Reported measurements

Measurements on Cu0.706Zn0.294 (α (fcc), 70-30 brass by weight, 473 K) yield a thermal conductivity of 147 W/(m K).